Measurements on Cs3Lu2Br9 (R-3c, powder, Cs3Tl2Cl9 type) yield a unit cell of a = 13.5 Å, c = 19.31 Å.
By experiment, one obtains for TiAu4 (I4/m, D1a) a unit cell of a = 6.46 Å, c = 3.98 Å.
By experiment, one obtains for Ca0.5Sr0.5AlSiN3 (orthorhombic) a unit cell of a = 9.83 Å.
By experiment, one obtains for TiO2 (brookite) a unit cell of a = 9.17 Å, b = 5.44 Å, c = 5.13 Å.
Measurements on LiB3O5 yield a unit cell of b = 7.42 Å.
Measurements on Sr3(P3O9)2(H2O)7 yield a unit cell of a = 16.05 Å, b = 12.33 Å, c = 10.87 Å.
By experiment, one obtains for Ti2AlN (H phase, 673 K) a unit cell of a = 3 Å.
By experiment, one obtains for NiTi2 (Fd-3m) a unit cell of a = 11.28 Å.
By experiment, one obtains for S (α, orthorhombic A17, 293 K) a unit cell of a = 10.5 Å, b = 12.94 Å, c = 24.6 Å.
Measurements on VO2 (M2) yield a unit cell of a = 9.08 Å, b = 5.76 Å, c = 4.53 Å.
By experiment, one obtains for SrCrF4 (I4/mcm, KBrF4 type) a unit cell of a = 5.67 Å, c = 10.92 Å.
Measurements on TiC0.59 (Fm-3m, B1, disordered) yield a unit cell of a = 4.32 Å.